{"formula": "Zn0.91Li0.09O (wurtzite)", "source": "experimental", "ferroelectric Curie temperature [K]": 470}
{"formula": "Cu3Nb2O8", "source": "experimental", "ferroelectric Curie temperature [K]": 24}
{"formula": "BaTiO3 (cubic to tetragonal transition)", "source": "experimental", "ferroelectric Curie temperature [K]": 398}
{"formula": "KIO3 (uppermost of several listed transitions)", "source": "experimental", "ferroelectric Curie temperature [K]": 485}
{"formula": "Pb0.70Ba0.30Nb2O6 (ceramic)", "source": "experimental", "ferroelectric Curie temperature [K]": 613}
{"formula": "KNbO3", "source": "experimental", "ferroelectric Curie temperature [K]": 691}
{"formula": "SrTiO3 (oxygen-18 isotope substituted, approximate, highest observed)", "source": "experimental", "ferroelectric Curie temperature [K]": 25}
{"formula": "Ba2Sm4Fe3Nb7O30 (potassium tungsten bronze type)", "source": "experimental", "ferroelectric Curie temperature [K]": 403}